Measured properties

compound	electronic permittivity (measured)
RbCl (Fm-3m, rock-salt, 300 K)	2.18
NaF	1.74
Ag0.5In1.5Te2.5 (298 K)	12.8
NaCl (Fm-3m, halite, at optical frequencies, natural mineral)	2.39
BaTiO3 (n^2 extrapolated to infinite wavelength, in the basal plane, 298 K)	5.292
NaBr (square of refractive index)	2.64
CaO (Fm-3m, rock-salt)	3.3
LiBr (square of refractive index, labelled sodium D line)	3.19
GdP (Fm-3m, rocksalt, bound-electron part, free carriers subtracted, 298 K)	11.2
MgSe (Fm-3m, rock salt)	5.9
BaO	3.61
GaTe (monoclinic, along c)	7.29